Reported measurements

Measurements on CoP3 (skutterudite, 2p3/2, for P) yield a core-level binding energy of 129.3 eV.

By experiment, one obtains for Ga2O3 (1s, referenced to C 1s at 285.0 eV, for O) a core-level binding energy of 530.9 eV.

Measurements on CrO3 (Cr 2p3/2, bulk standard, referenced to Si 2p of silica gel at 103.3 eV, for Cr) yield a core-level binding energy of 579.24 eV.

By experiment, one obtains for FePd(CN)6 (Fm-3m, Prussian Blue type, 1s, for N) a core-level binding energy of 401.1 eV.

By experiment, one obtains for KOsO3N (3p, charging-corrected, relative to vacuum, for K) a core-level binding energy of 21.7 eV.

Measurements on HfO2 (film, 4f, on SiO2/Si, no Al2O3 interlayer, for Hf) yield a core-level binding energy of 18.02 eV.

Measurements on Si ((001) face, 2.2e+19 carriers per cm³, 2p3/2, n+ type, under thermal SiO2, includes surface band bending, for Si) yield a core-level binding energy of 99.53 eV.

By experiment, one obtains for Cr (2s, for Cr) a core-level binding energy of 696.3 eV.

By experiment, one obtains for CeCO3F (bastnaesite, Ce 3d5/2, survey scan; natural La-bearing mineral, for Ce) a core-level binding energy of 884.31 eV.

Measurements on Cr (2p3/2, for Cr) yield a core-level binding energy of 574.4 eV.

Measurements on Na2TeO4 (3d5/2, for Te) yield a core-level binding energy of 576.8 eV.

Measurements on Co (3p3/2, relative to Fermi level, for Co) yield a core-level binding energy of 58.9 eV.